Values from experiment

- Ba(OH)2(H2O)8 (298.15 K): formation enthalpy (experimental) -3345.1 kJ/mol
- LiF (Fm-3m, rock salt): formation enthalpy (experimental) -616 kJ/mol
- K2CO3 (298 K): formation enthalpy (experimental) -1181 kJ/mol
- NdN (Fm-3m, rock salt): formation enthalpy (experimental) -327 kJ/mol
- W2N (face centred cubic): formation enthalpy (experimental) -71 kJ/mol
- C (Fd-3m, diamond, 298.15 K): formation enthalpy (experimental) 1.89 kJ/mol
- AlBr3 (298 K): formation enthalpy (experimental) -516 kJ/mol
- FeBr2 (298 K): formation enthalpy (experimental) -247.4 kJ/mol
- AlI3 (298 K): formation enthalpy (experimental) -310 kJ/mol
- FeSO4(H2O)7 (298 K): formation enthalpy (experimental) -3014.6 kJ/mol
- TlF (298 K): formation enthalpy (experimental) -325 kJ/mol
- SrS (cubic, 298 K): formation enthalpy (experimental) -452.7 kJ/mol
- CdO (monteponite): formation enthalpy (experimental) -258.35 kJ/mol
- Ca2Al2FeSi3O12(OH) (epidote, 298 K): formation enthalpy (experimental) -6462.6 kJ/mol
- SiC (298 K): formation enthalpy (experimental) -73.2 kJ/mol
- CdI2 (P-3m1, CdI2 type): formation enthalpy (experimental) -204 kJ/mol